Experimental results

composition	diffusion prefactor D0 (experimental) [cm²/s]
Ag (volume diffusion, for Ag)	0.12